Measured properties

## Ag (polycrystal or average over low-index faces)
Measured results
work function: 4.63 eV

## Er
Measured results
work function: 3.3 eV